| compound | ferroelectric Curie temperature [K], measured |
|---|---|
| BaTiO3 (tetragonal perovskite, upper limit of tetragonal phase) | 393 |
| BiMnO3 (ceramic, perovskite, approximate, from dielectric anomaly; ferroelectricity disputed) | 760 |